Measured properties

compound, source, hyperfine field [kOe]
"YbCl3(H2O)6 (171Yb, slow paramagnetic relaxation, for Yb, 4.2 K)", experimental, 2970